Values from experiment

composition, source, saturation magnetostriction [10⁻⁶]
"Fe83Ga17 (polycrystal, parallel minus perpendicular strain (3/2 lambda_s), textured rolled sheet, argon annealed 1200 C)", measured, 180
"Eu3Fe5O12 (Ia-3d, garnet, along [100], 196 K)", measured, 51
"Bi0.5Ca2.5Fe3.75V1.25O12 (garnet, along [100], 300 K)", measured, -2.6
"Fe76B14Si10 (amorphous, film, as-deposited, rf sputtered on glass)", measured, 44
"Fe81.6Ga18.4 (polycrystal, <100>-textured laminated rod, maximum strain along rod axis under 100 MPa compression, before stress annealing)", measured, 250
Ni (commercial-purity nickel grade Ni6), measured, -36
"Fe0.81Ga0.19 (polycrystal, directionally grown rod, 10 mm from start, along rod axis, <001> texture, 60 MPa compressive prestress)", measured, 180
Fe84.6Al15.4 (along [111]), measured, -2
"Fe3O4 (powder, magnetite, particles in magnetic recording tape)", measured, 17
"Ni0.690Fe0.310 (cooled at 1.2 C/h, more nearly ordered, along [111], 298 K)", measured, 11
"Gd3Fe5O12 (polycrystal, approximate)", measured, -1
"Yb3Fe5O12 (Ia-3d, garnet, along [100], 78 K)", measured, 18